Task: give the experimental result for Si (p-type, Si-ion implanted, annealed at 680 C, DLTS activation energy, for {311} extended defect).
Answer: defect level above the valence band 0.5 eV

Task: give the experimental result for SiC (P63mc, film, 4H, boron-related trap, for B).
Answer: defect level above the valence band 0.3 eV

Q: What defect level above the valence band has been measured for Si (interstitial, Fe+/Fe0 transition, for Fe, 298 K)?
A: 0.38 eV.

Task: give the experimental result for GaAs (F-43m, zincblende, acceptor, for Cu).
Answer: defect level above the valence band 0.24 eV

Q: What defect level above the valence band has been measured for GaAs (simple acceptor, for Mg)?
A: 0.03 eV.

Task: give the experimental result for Si (unstable level, disappears after weeks at room temperature, for O).
Answer: defect level above the valence band 0.41 eV

Task: give the experimental result for Si (Fd-3m, diamond, acceptor, for In).
Answer: defect level above the valence band 0.16 eV

Q: What defect level above the valence band has been measured for SiC (α (hexagonal), acceptor, extrapolated to zero donor concentration, for B)?
A: 0.39 eV.